Experimental results

composition	Poisson's ratio (experimental)
Al2O3 (ceramic, 99.9% purity)	0.23
Cu	0.38
NaCl (Fm-3m, rock salt, Hill average of measured single-crystal constants, 295 K)	0.25
Pb (cubic, 298 K)	0.41
Si3N4 (ceramic, sintered reaction-bonded, with sintering additives)	0.23
Al2O3 (ruby)	0.25
Th (298 K)	0.25
Mo (Im-3m, bcc, 293 K)	0.32
Si (transverse strain along [1-10], (110) wafer, along [001])	0.28
LaF3	0.32